{"formula": "Bi4Ti2.92W0.04Ta0.04O12 (ceramic, 298 K)", "source": "experimental", "piezoelectric coefficient d33 [pC/N]": 21.4}
{"formula": "PbZr0.52Ti0.48O3 (ceramic, tetragonal perovskite, poled, doped with 1% Nb2O5)", "source": "experimental", "piezoelectric coefficient d33 [pC/N]": 295}
{"formula": "Li0.06(K0.5Na0.5)0.94NbO3", "source": "experimental", "piezoelectric coefficient d33 [pC/N]": 105}
{"formula": "BaTiO3 (tetragonal, single-domain)", "source": "experimental", "piezoelectric coefficient d33 [pC/N]": 90}
{"formula": "PbTiO3 (ceramic, tetragonal perovskite, 4 mol% Nb-doped, poled at 200 C and 60 kV/cm, 298 K)", "source": "experimental", "piezoelectric coefficient d33 [pC/N]": 40}
{"formula": "PbZr0.52Ti0.48O3 (film, direct effect, film clamped on platinized Si)", "source": "experimental", "piezoelectric coefficient d33 [pC/N]": 85}
{"formula": "Pb(Sc0.5Ta0.5)0.55Ti0.45O3 (ceramic, perovskite, composition near morphotropic phase boundary)", "source": "experimental", "piezoelectric coefficient d33 [pC/N]": 655}
{"formula": "ZnO (film, c-axis oriented sputtered film, 1 um thick, 300 K)", "source": "experimental", "piezoelectric coefficient d33 [pC/N]": 14.4}
{"formula": "Ba2NaNb5O15 (orthorhombic 2mm)", "source": "experimental", "piezoelectric coefficient d33 [pC/N]": 37}
{"formula": "Ba0.844Ca0.156Zr0.096Ti0.904O3 (ceramic, perovskite, 0.15 wt% ZnO added, sintered at 1450 C)", "source": "experimental", "piezoelectric coefficient d33 [pC/N]": 576}
{"formula": "GaN (P63mc, polycrystal, wurtzite)", "source": "experimental", "piezoelectric coefficient d33 [pC/N]": 2}
{"formula": "K0.5Na0.5NbO3 (doped with 0.5% Sr)", "source": "experimental", "piezoelectric coefficient d33 [pC/N]": 90}